Experimental results

compound, source, core-level binding energy [eV]
"Na2MoO4 (4s, for Mo)", measured, 67
"CsPbBr3 (film, cubic perovskite, 3d5/2, for Cs)", measured, 724.5
"Na2SO3 (1s, for O)", measured, 531.9
"CdO (1s, C 1s set at 284.9 eV, for O)", measured, 528.9